Experiments find that In2Zn5O8 (R-3m, (1,5)-type) has a unit cell of a = 3.327 Å, c = 58.11 Å.

Experiments find that Fe2(CoO)2(BO3)2 (warwickite type) has a unit cell of a = 9.243 Å, b = 9.39 Å, c = 3.135 Å.

Experiment gives ErH2 (cubic) a unit cell of a = 5.126 Å.

Experiments find that (PbS)1.12VS2 (VS2 (H) subcell of misfit layer compound) has a unit cell of a = 5.728 Å, b = 3.256 Å, c = 23.939 Å.

Experiment gives AgInTe2 (I-42d, chalcopyrite) a unit cell of a = 6.419 Å, c = 12.59 Å.

Experiment gives Al15Cu8Li2 (Fm-3m, TB (CaF2 type)) a unit cell of a = 5.83 Å.

Experiments find that BaSO4 (barite, Pbnm setting) has a unit cell of a = 7.157 Å, b = 8.884 Å, c = 5.457 Å.

Experiment gives BeO (P42/mnm, β, high-temperature phase, prepared at 2100 C) a unit cell of a = 4.75 Å, c = 2.74 Å.

Experiments find that U (Im-3m, bcc (W type), phase stable above 776 C) has a unit cell of a = 3.524 Å.

Experiments find that MnTe (P63/mmc, NiAs type) has a unit cell of c = 6.701 Å.

Experiment gives K3In(PO4)2 (monoclinic, alternative cell, b and c interchanged) a unit cell of a = 15.641 Å, b = 11.191 Å, c = 9.698 Å.

Experiments find that PuB6 (Pm-3m, ThB6 type) has a unit cell of a = 4.113 Å.

Experiments find that RbCuF3 (I4/mcm) has a unit cell of a = 6.023 Å, c = 7.912 Å.

Experiments find that Ce (Fm-3m, fcc, low-temperature collapsed fcc phase) has a unit cell of a = 4.85 Å.

Experiment gives Hg5O4Cl2 (pinchite) a unit cell of a = 11.6 Å, b = 6.07 Å, c = 11.7 Å.

Experiment gives Cs3As2Cl9 (hexagonal, Cs3As2Cl9 type) a unit cell of a = 7.37 Å, c = 8.91 Å.

Experiment gives SmI3 (hexagonal) a unit cell of c = 20.8 Å.

Experiments find that NiCo2O4 (Fd-3m, spinel) has a unit cell of a = 8.11 Å.

Experiments find that Al2Si4O10(OH)2 (pyrophyllite-1Tc) has a unit cell of a = 5.16 Å, b = 8.966 Å, c = 9.347 Å.

Experiment gives NH4Pb2Br5 (K3_1 type) a unit cell of a = 8.41 Å, c = 14.37 Å.

Experiment gives Sn0.9Sb0.1O2 (P42/mnm, powder, rutile type) a unit cell of a = 4.737 Å, c = 3.182 Å.

Experiment gives InSbO4 (tetragonal) a unit cell of a = 4.74 Å, c = 3.215 Å.

Experiments find that CoP3 (Im-3, skutterudite) has a unit cell of a = 7.706 Å.

Experiments find that ZnS (β, cubic) has a unit cell of a = 5.406 Å.

Experiment gives HgBa2CuO4 (P4/mmm, tetragonal, oxygen-rich, O4+delta) a unit cell of a = 3.875 Å, c = 9.513 Å.

Experiment gives Y2FeBe2Si2O10 (gadolinite) a unit cell of b = 7.53 Å, c = 9.87 Å.

Experiment gives U2N3 (hexagonal) a unit cell of a = 3.69 Å, c = 5.83 Å.

Experiments find that Li2FePO4F (triclinic) has a unit cell of a = 5.375 Å, b = 7.444 Å, c = 5.326 Å.

Experiment gives Nd2Co7H6.2 a unit cell of a = 5.268 Å, c = 25.919 Å.

Experiment gives FeAs (B31) a unit cell of a = 5.44 Å, b = 3.371 Å, c = 6.026 Å.

Experiment gives BaFe12O19 (M-type hexagonal ferrite) a unit cell of a = 5.889 Å, c = 23.18 Å.

Experiments find that CsCuTlF6 (Fd-3m, RbNiCrF6 type) has a unit cell of a = 10.64 Å.